Reported measurements

According to lab measurements, Li2CO3 (298 K) has a heat capacity of 23.28 cal/(mol K). According to lab measurements, Zr (298 K) has a heat capacity of 6.3624 cal/(mol K).